Pb0.05Sn0.95Te (Fm-3m, NaCl structure, 298 K) by measurement -> elastic constant C44 14.3 GPa
Se (hexagonal, crystal with low-angle tilt boundaries, 298 K) by measurement -> elastic constant C44 18.3 GPa
Ni (cubic, 298 K) by measurement -> elastic constant C44 125 GPa
Si (Fd-3m, diamond, p-type, 160 ohm cm, 298 K) by measurement -> elastic constant C44 79 GPa
PbF2 (300 K) by measurement -> elastic constant C44 24.54 GPa
TlBr0.6I0.4 (298 K) by measurement -> elastic constant C44 5.55 GPa
ZnS (cubic, 93 K) by measurement -> elastic constant C44 46.8 GPa
Ba2NaNb5O15 (orthorhombic mm2, constant electric field) by measurement -> elastic constant C44 65 GPa
Zn (77 K) by measurement -> elastic constant C44 44.79 GPa
NaF by measurement -> elastic constant C44 28.2 GPa
C (diamond, 298 K) by measurement -> elastic constant C44 577.4 GPa
CsBr (300 K) by measurement -> elastic constant C44 7.521 GPa
AgBr by measurement -> elastic constant C44 7.28 GPa
Ni (fcc) by measurement -> elastic constant C44 124 GPa
CdF2 (cubic) by measurement -> elastic constant C44 21.8 GPa
CoSi2 (film, 660 A film on Si(100), fitted to surface acoustic wave dispersion, 298 K) by measurement -> elastic constant C44 78 GPa
CdS (P63mc, wurtzite) by measurement -> elastic constant C44 14.8 GPa
ZnO (P63mc, zincite, 298 K) by measurement -> elastic constant C44 42.47 GPa
Ta0.92Nb0.08 (Im-3m, bcc, 300 K) by measurement -> elastic constant C44 77 GPa
PbS (Fm-3m, rock salt) by measurement -> elastic constant C44 16.9 GPa
SnTe (298 K) by measurement -> elastic constant C44 11.72 GPa
Fe1.96Mg0.66Mn0.33Ca0.09Al1.96Si3O12 (garnet, 298 K) by measurement -> elastic constant C44 94.9 GPa
Ca2.79Fe1.54Mg0.09Al0.59Si3O12 (garnet, 298 K) by measurement -> elastic constant C44 87.9 GPa
Cu (Fm-3m, fcc, 4.2 K) by measurement -> elastic constant C44 81.8 GPa